Q: What unit cell has been measured for CdSe (P63mc, wurtzite, table headed low temperature)?
A: a = 4.309 Å.

Task: give the experimental result for Li1.7Ni0.15Mn0.85O2.7 (R-3m, powder, α-NaFeO2 type, indexed on hexagonal α-NaFeO2 cell, weak superlattice peaks ignored).
Answer: unit cell a = 2.85 Å, c = 14.224 Å

Task: give the experimental result for Pb2Y8(SiO4)6O2 (P63/m, apatite).
Answer: unit cell a = 9.42 Å, c = 6.8 Å

Task: give the experimental result for Ta3O7F (orthorhombic).
Answer: unit cell a = 6.478 Å